{"formula": "FePd (P4/mmm, L1_0, ordered)", "source": "measured", "Curie temperature [K]": 728}
{"formula": "NpB2 (P6/mmm, AlB2 type)", "source": "measured", "Curie temperature [K]": 100}
{"formula": "CsAgF3 (Pnma, GdFeO3 type)", "source": "measured", "Curie temperature [K]": 50}
{"formula": "Cr(H2O)(NH3)5Cr(CN)6", "source": "measured", "Curie temperature [K]": 0.038}
{"formula": "Pr0.6Dy0.4Al2 (in 19 kOe field)", "source": "measured", "Curie temperature [K]": 56}
{"formula": "Ni3(Fe(CN)6)2", "source": "measured", "Curie temperature [K]": 24}
{"formula": "CuCrRh0.6Sn0.4Se4", "source": "measured", "Curie temperature [K]": 140}
{"formula": "Au4V (I4/m, ordered Ni4Mo type, earlier sample, probably poorer stoichiometry and order)", "source": "measured", "Curie temperature [K]": 43}
{"formula": "GdCo4B", "source": "measured", "Curie temperature [K]": 515}
{"formula": "UCoGe (approximate)", "source": "measured", "Curie temperature [K]": 3}
{"formula": "LaFe10.98Co0.22Si1.8 (Fm-3c, NaZn13 type)", "source": "measured", "Curie temperature [K]": 242}
{"formula": "Tb (lower transition, antiferromagnetic above)", "source": "measured", "Curie temperature [K]": 222}
{"formula": "HoAl2 (Fd-3m, C15)", "source": "measured", "Curie temperature [K]": 27}
{"formula": "Y2Fe17C2.2", "source": "measured", "Curie temperature [K]": 660}
{"formula": "Mn5Ge3 (film)", "source": "measured", "Curie temperature [K]": 297}
{"formula": "Y2Co12.4Si1.6B", "source": "measured", "Curie temperature [K]": 610}
{"formula": "GaFeO3", "source": "measured", "Curie temperature [K]": 260}
{"formula": "Ce2.1La0.9Al11", "source": "measured", "Curie temperature [K]": 3.7}
{"formula": "FeCr2S4 (spinel)", "source": "measured", "Curie temperature [K]": 180}
{"formula": "Er", "source": "measured", "Curie temperature [K]": 21}
{"formula": "HoP", "source": "measured", "Curie temperature [K]": 5}
{"formula": "Fe", "source": "measured", "Curie temperature [K]": 1030}
{"formula": "Mn3SbN (polycrystal, ferrimagnetic transition, coincides with cubic-tetragonal transition)", "source": "measured", "Curie temperature [K]": 353}
{"formula": "Ni2MnGa0.68Al0.32 (Fm-3m, L2_1, annealed at 673 K, approximate value)", "source": "measured", "Curie temperature [K]": 380}